CeNi2 is a metal (Eg = 0 eV).

The gap of CePt is 0 eV, as it is metallic.

Ce3Sn7 is a metallic conductor, and has no gap.

For Ce2S3, Eg = 2.0 eV.